compound, source, refractive index
"SiO2 (amorphous, at 589.3 nm, fused silica, 293 K)", experimental, 1.5
"Si (film, at 3000 nm)", experimental, 3.4
"CdHg(SCN)4 (at 656.3 nm, in the basal plane, 293 K)", experimental, 2
"Co (at 2480 nm, in the basal plane)", experimental, 5.2